Measurements on U (gamma, for U, 1073 to 1323 K) yield an activation energy of diffusion of 115 kJ/mol. By experiment, one obtains for Al (for Mn, 730 to 933 K) an activation energy of diffusion of 211.4 kJ/mol.